formula, source, elastic constant C11 [GPa]
"SiO2 (coesite, 298 K)", experimental, 160.8
"Ni (adiabatic, 293 K)", experimental, 252.6
"CaMgSiO4 (monticellite (olivine), 298 K)", experimental, 216
YNi2B2C (77 K), experimental, 279.4